Q: What linear thermal expansion coefficient has been measured for K (bcc, mean value, mostly over 0-100 C)?
A: 84 10⁻⁶/K.

Task: give the experimental result for Be (373 K).
Answer: linear thermal expansion coefficient 14.55 10⁻⁶/K

Q: What linear thermal expansion coefficient has been measured for KCl (cubic)?
A: 36.5 10⁻⁶/K.

Q: What linear thermal expansion coefficient has been measured for Pb (linear coefficient at 0 C, 273 K)?
A: 27.8 10⁻⁶/K.

Q: What linear thermal expansion coefficient has been measured for Sr5(PO4)3F (hexagonal, along c)?
A: 8.4 10⁻⁶/K.

Task: give the experimental result for Li6PS5Br (F-43m, powder, argyrodite).
Answer: linear thermal expansion coefficient 31 10⁻⁶/K

Task: give the experimental result for Co (273 to 373 K).
Answer: linear thermal expansion coefficient 12.8 10⁻⁶/K

Task: give the experimental result for Cr2O3 (ceramic, hexagonal).
Answer: linear thermal expansion coefficient 7.5 10⁻⁶/K